| composition | unit cell, measured |
|---|---|
| Rb2SeCl6 (Fm-3m, K2PtCl6 type) | a = 9.98 Å |
| Na2In2GeS6 (monoclinic) | c = 12.236 Å |
| Al3Y (P63/mmc, hexagonal, low-temperature) | a = 6.299 Å, c = 4.584 Å |
| Na3Mn4.7Te6 (P-3m1, defective La2O3 type) | a = 4.497 Å, c = 7.638 Å |
| KZr2(PO4)3 (R-3c, kosnarite, approximate, rounded value, hexagonal setting) | a = 8.7 Å, c = 23.9 Å |
| Ni (Fm-3m, fcc, 99.99% Ni, 298 K) | a = 3.524 Å |
| ScAs (Fm-3m, NaCl type) | a = 5.46 Å |
| ScCl3 (R-3, BiI3 type) | a = 6.384 Å, c = 17.78 Å |
| La0.75Gd0.5Sc2.75(BO3)4 (R32, huntite type, nominal starting composition) | a = 9.791 Å, c = 7.952 Å |
| N2 (α (cubic), 21 K) | a = 5.67 Å |
| Ta5Si3 (T2, tetragonal) | a = 6.516 Å |
| (Mn0.7Fe0.3)22Si37 (P-4c2, 298 K) | a = 5.483 Å, c = 95.172 Å |